Reported measurements

Experiments find that BaCo1.2Ti1.2Fe9.6O19 (ceramic, M-type hexaferrite, sintered with 3 wt% Bi2O3, 5.34% porosity) has a saturation magnetisation of 0.29 T. Experiments find that Mn2Ga (298 K) has a saturation magnetisation of 0.59 T. Experiments find that Mn1.4Fe1.6O4 (195 K) has a saturation magnetisation of 0.42 T. Experiment gives Mn0.48Zn0.52Fe2O4 (ceramic, saturation induction, soft ferrite) a saturation magnetisation of 0.36 T. Experiment gives ZnFe2O4 (film, spinel, sputtered, annealed 200 C in air, nanocrystalline, cation-disordered, field in plane) a saturation magnetisation of 0.32 T. Experiment gives MnBi (P63/mmc, NiAs type, low-temperature phase, 298 K) a saturation magnetisation of 0.81 T. Experiments find that Ni (99% pure) has a saturation magnetisation of 0.61 T. Experiment gives BaFe12O19 (film, magnetoplumbite, LPE film on m-plane sapphire, 60-200 um thick) a saturation magnetisation of 0.44 T. Experiments find that EuO (at low temperature) has a saturation magnetisation of 2.4 T. Experiments find that Fe (0 K) has a saturation magnetisation of 2.2 T. Experiments find that Fe3O4 (Fd-3m, spinel, 298 K) has a saturation magnetisation of 0.6 T. Experiment gives Bi0.8Ca2.2Fe3.9V1.1O12 (garnet, 293 K) a saturation magnetisation of 0.018 T. Experiment gives Mg0.5Mn0.5Fe2O4 (ceramic) a saturation magnetisation of 0.27 T. Experiments find that Mg0.7Zn0.2Mn0.1Fe1.9O4 (ceramic, 298 K) has a saturation magnetisation of 0.3 T. Experiment gives Fe50Co50 (saturation flux density, quasi-static, 300 K) a saturation magnetisation of 2.5 T. Experiment gives Ni (Fm-3m, fcc, 0 K) a saturation magnetisation of 0.65 T.